The gap of KCa2Fe4As4F2 is 0 eV, as it is metallic. The gap of KHg2 is 0 eV, as it is metallic.